Laboratory data

Measurements on MoS2 (single local nanoscale tip contact, exfoliated multilayer flake about 50 nm thick, ideality factor 1.61, with Pt, 300 K) yield a Schottky barrier for electrons of 307 meV.
By experiment, one obtains for GaN (film, n-type, annealed at 60 C, effective barrier, with Ti) a Schottky barrier for electrons of 250 meV.
By experiment, one obtains for MoS2 (from transistor contacts, with Sc) a Schottky barrier for electrons of 30 meV.
By experiment, one obtains for GaAs ((110) face, 1e+17 carriers per cm³, n-type, metal deposited as clusters on Xe buffer layer, about 35 A coverage, approximate metal-independent value, with Ag) a Schottky barrier for electrons of 320 meV.
By experiment, one obtains for GaN (film, n-type, annealed at 120 C, effective barrier, with Ti) a Schottky barrier for electrons of 294 meV.
Measurements on Si (n-type, scattering-theory analysis of yield, with Au, 300 K) yield a Schottky barrier for electrons of 804 meV.